Measured properties

- FeOOH (goethite, literature value, compared with 4.2 K data, for Fe): hyperfine field (measured) 49 T
- FeOOH (akaganeite (β), third of three sextets, for Fe, 77 K): hyperfine field (measured) 44 T
- Fe (Im-3m, bcc α, for Fe): hyperfine field (measured) 34 T
- Tb3Fe26.0Cr3.0 (3:29 structure, average over Fe sites, for Fe, 300 K): hyperfine field (measured) 17 T
- FeCl3 (low-temperature saturation value, for Fe): hyperfine field (measured) 47 T
- Fe (dilute impurity in iron host, for Sm): hyperfine field (measured) 314 T
- Fe3O4 (spinel, tetrahedral Fe3+, for Fe, 310 K): hyperfine field (measured) 49 T
- FeOOH (C2/m, akaganeite (β), for Fe, 80 K): hyperfine field (measured) 48 T
- CoO (dilute Fe2+ impurity from 57Co doping, close to Néel temperature, temperature not stabilised, for Fe, 298 K): hyperfine field (measured) 6 T
- Fe0.947Cr0.053H0.90 (9R-type metal lattice, h sites, Fe with no nearest or next-nearest Cr neighbours, for Fe, 4.2 K): hyperfine field (measured) 33 T
- Tb2Co7B3 (Co 6i1 site, second of two signals, for Co, 4.2 K): hyperfine field (measured) 4.9 T
- FeO(OH) (akaganeite (β), sextet S1, oxygen-rich Fe(III) site, for Fe, 30 K): hyperfine field (measured) 49 T
- BaFe12O19 (P63/mmc, magnetoplumbite, 12k site, for Fe, 298 K): hyperfine field (measured) 41 T
- Fe4N (γ', mean over Fe sites, phase in nitrided Fe-Si surface layer, for Fe): hyperfine field (measured) 24 T
- Gd2Fe14B (16k1 site, for Fe, 298 K): hyperfine field (measured) 29 T
- YBaFe2O5 (valence-mixed, Fe2.5+ site, above Verwey transition, approximate value, for Fe): hyperfine field (measured) 30 T
- GaV4S8 (powder, moment parallel to local trigonal axis, for V, 1.4 K): hyperfine field (measured) 6.7 T
- Fe3O4 (Fd-3m, powder, magnetite, tetrahedral site, in 1.1 T external field, for Fe, 298 K): hyperfine field (measured) 50 T
- PrCo12B6 (low-field line, Co in domains, for Co, 4.2 K): hyperfine field (measured) 3.8 T
- Ni2MnSb (Fm-3m, L21 full Heusler, for Mn, 4.2 K): hyperfine field (measured) 28 T
- Ba2Mg2Fe12O22 (Y-type hexaferrite, average over sites, for Fe, 78 K): hyperfine field (measured) 48 T
- Fe2O3 (powder, hematite, minor phase in Ni-Cu-Zn ferrite sample, for Fe, 298 K): hyperfine field (measured) 52 T
- Co0.04Fe2.96O4 (Fd-3m, spinel, A site, approximate, for Fe, 300 K): hyperfine field (measured) 49 T
- TmAl2 (low temperature, electronic ground state only, for Tm): hyperfine field (measured) 549 T